Reported measurements

## Dy2Ge3Se9 (incongruent)
Measured results
melting point: 800 °C

## SF6 (sublimes at 1 atm)
Measured results
melting point: -50 °C

## (NO)2S2O7
Measured results
melting point: 217 °C

## K2Ti6O13 (whisker)
Measured results
melting point: 1370 °C

## TiSi2 (orthorhombic)
Measured results
melting point: 1540 °C

## NaClO4
Measured results
melting point: 471 °C

## Gd2S3
Measured results
melting point: 1890 °C

## RbBr
Measured results
melting point: 688 °C